Values from experiment

As measured, Ba5CuIr3O12 (P3c1) is found to have a unit cell of a = 10.141 Å, c = 21.66 Å.
As measured, Mn72Ga28 (I4/mmm, film, D0_22, epitaxial on Pt-buffered MgO(001), along c) is found to have a unit cell of c = 7.2 Å.